Experimental results

[measured] C (P63/mmc, graphite, natural specimen, 288 K): density = 2.267 g/cm³
[measured] Be3Al2Si6O18 (beryl, natural emerald): density = 2.71 g/cm³